[lab-measured] KBr (cubic): melting point = 1000 K